## ZrC0.870 (ceramic)
Experimental results
unit cell: a = 4.702 Å

## K2PtCl4 (tetragonal)
Experimental results
unit cell: c = 4.13 Å

## YC2 (I4/mmm, tetragonal)
Experimental results
unit cell: a = 3.663 Å, c = 6.171 Å

## LiMnO2 (orthorhombic)
Experimental results
unit cell: a = 2.81 Å, b = 5.76 Å, c = 4.57 Å

## Ag2MnSnTe4 (cubic)
Experimental results
unit cell: a = 6.005 Å

## Co(NH3)6(BF4)3
Experimental results
unit cell: a = 11.21 Å

## TbOBr
Experimental results
unit cell: a = 3.891 Å, c = 8.219 Å

## Pr3Cl(SiS4)2
Experimental results
unit cell: a = 15.559 Å, b = 7.642 Å, c = 10.932 Å